Experimental results

Researchers measured CuGaSe2 (I-42d, chalcopyrite, 300 K) and found that its unit cell is a = 5.61 Å.
When Y2S(SiO4) (Ho2S[SiO4] type) is measured, the unit cell is a = 6.047 Å, b = 6.899 Å, c = 10.648 Å.